Measured properties

Measurements on CaSe (cubic) yield a standard entropy of 69 J/(mol K).

Measurements on Tl5Se2I (298 K) yield a standard entropy of 449 J/(mol K).

By experiment, one obtains for Na (bcc, 298 K) a standard entropy of 51 J/(mol K).

Measurements on AgTlTe2 (298 K) yield a standard entropy of 232 J/(mol K).

By experiment, one obtains for SiI4 a standard entropy of 255 J/(mol K).

Measurements on Nd2O3 (hexagonal, 298.15 K) yield a standard entropy of 159 J/(mol K).

Measurements on Ca2Al2SiO7 (gehlenite, 298.15 K) yield a standard entropy of 210 J/(mol K).

By experiment, one obtains for AgIO3 (orthorhombic, 298 K) a standard entropy of 149 J/(mol K).

By experiment, one obtains for Pb3O4 (tetragonal, 298 K) a standard entropy of 212 J/(mol K).

By experiment, one obtains for SiO2 (amorphous, 298.15 K) a standard entropy of 48 J/(mol K).

Measurements on Pu (α, monoclinic) yield a standard entropy of 55 J/(mol K).

By experiment, one obtains for KBr (cubic, 298 K) a standard entropy of 96 J/(mol K).

Measurements on Co(OH)2 (pink, 298.15 K) yield a standard entropy of 79 J/(mol K).

By experiment, one obtains for FeCr2O4 (298 K) a standard entropy of 146 J/(mol K).

Measurements on Ho2O3 (cubic, 298 K) yield a standard entropy of 158 J/(mol K).

By experiment, one obtains for Hf (hcp, 298 K) a standard entropy of 44 J/(mol K).